Measurements on I2 (intramolecular bond in molecular crystal, for I-I) yield a bond length of 2.7 Å.

By experiment, one obtains for KCuCl3 (distorted NH4CdCl3 type, four short bonds of distorted octahedron, for Cu-Cl) a bond length of 2.3 Å.